Measured properties

As measured, Ce(SO4)2(H2O)4 (orange form, 298 K) is found to have a density of 2.892 g/cm³.

As measured, K2UF6 (β2, hexagonal) is found to have a density of 4.77 g/cm³.

As measured, Li (293 K) is found to have a density of 0.5334 g/cm³.

As measured, KMgCl3(H2O)6 (carnallite) is found to have a density of 1.58 g/cm³.

Co2SiO4 (olivine) was studied experimentally, and its density equals 4.716 g/cm³.

As measured, MgFe2O4 (Fd-3m, spinel (magnesioferrite)) is found to have a density of 4.5 g/cm³.

As measured, Sb (rhombohedral, A7, 293 K) is found to have a density of 6.68 g/cm³.

K2GeO3 (294.65 K) was studied experimentally, and its density equals 3.4 g/cm³.

Ta (rounded to integer) was studied experimentally, and its density equals 17 g/cm³.

As measured, Mn7(OH)2(SiO4)3 (leucophoenicite) is found to have a density of 3.8 g/cm³.

As measured, KInSnSe4 (β, monoclinic) is found to have a density of 4.371 g/cm³.

As measured, Mn(NO3)2(H2O)4 (298 K) is found to have a density of 2.13 g/cm³.